composition	heat capacity (experimental) [J/(mol K)]
Si (fused)	20.56
CaMoO4 (296.43 K)	114.2